Experimental results

## Na (bcc, for Na)
Measured results
diffusion prefactor D0: 0.24 cm²/s

## Si (interstitial Li, for Li)
Measured results
diffusion prefactor D0: 0.0025 cm²/s

## Nb (bcc, divacancy term of two-exponential fit, for Nb)
Measured results
diffusion prefactor D0: 3.7 cm²/s

## Mo (Im-3m, polycrystal, bcc, for Mo, 2123 to 2623 K)
Measured results
diffusion prefactor D0: 0.5 cm²/s

## InSb (concentration dependence not accounted for, for Cd)
Measured results
diffusion prefactor D0: 1e-05 cm²/s

## Ge (for Ga, 873 to 1173 K)
Measured results
diffusion prefactor D0: 34 cm²/s

## Si (for S)
Measured results
diffusion prefactor D0: 0.92 cm²/s

## Mg (for Sb, in the basal plane, 781 to 896 K)
Measured results
diffusion prefactor D0: 3.27 cm²/s

## InSb (for Zn)
Measured results
diffusion prefactor D0: 1.4e-07 cm²/s

## Fe0.99Sb0.01 (chemical diffusion, for Sb, 973 to 1223 K)
Measured results
diffusion prefactor D0: 0.064 cm²/s

## Ti (polycrystal, β, low-energy term of two-exponential fit, for Mn, 1203 to 1923 K)
Measured results
diffusion prefactor D0: 0.0076 cm²/s

## CoO (chemical diffusion, not self-diffusion, for Co)
Measured results
diffusion prefactor D0: 0.0066 cm²/s